Gd5Si1.7Ge2.3 (on cooling, first-order transition with thermal hysteresis) | experimental | Curie temperature 260 K
FeV2O4 | experimental | Curie temperature 109 K
BaZn2Ga3Fe13O27 (W-type hexaferrite) | experimental | Curie temperature 508 K
Co2CrAl | experimental | Curie temperature 334 K